Laboratory data

Experiment gives GeS2 (amorphous, glass, below Tg, 300 to 500 K) a linear thermal expansion coefficient of 12 10⁻⁶/K.
Experiments find that Ga2TiO5 (pseudobrookite, Cmcm setting, along c, 293 to 793 K) has a linear thermal expansion coefficient of 19.3 10⁻⁶/K.
Experiments find that Cu (183 K) has a linear thermal expansion coefficient of 14.7 10⁻⁶/K.
Experiments find that Al2O3 (α (sapphire), in the basal plane, 296 K) has a linear thermal expansion coefficient of 5 10⁻⁶/K.